Laboratory data

As measured, AlPO4 (berlinite, along c, 293 K) is found to have a longitudinal speed of sound of 5.7 km/s. Si (along [110], 293 K) was studied experimentally, and its longitudinal speed of sound equals 9.1 km/s. As measured, BP (F-43m, zincblende, along [110]) is found to have a longitudinal speed of sound of 11 km/s. As measured, Al2O3 (corundum, isotropic average from elastic moduli, 298 K) is found to have a longitudinal speed of sound of 11 km/s. NH4I (Fm-3m, polycrystal, B1) was studied experimentally, and its longitudinal speed of sound equals 2.6 km/s. As measured, ZrSiO4 (zircon, metamict, metamict (radiation-damaged), Hill average from single-crystal elastic constants, 298 K) is found to have a longitudinal speed of sound of 8.3 km/s. B4C (ceramic, density 2.51 g/cm3) was studied experimentally, and its longitudinal speed of sound equals 14 km/s. As measured, MgSiO3 (orthorhombic perovskite, direction given as direction cosines to a, b, c, along [-0.0591 -0.9894 0.1324], 298 K) is found to have a longitudinal speed of sound of 11 km/s.